- AlAs: exciton binding energy (experimental) 0.02 eV
- MoS2 (monolayer, 2H, exfoliated on SiO2): exciton binding energy (experimental) 0.31 eV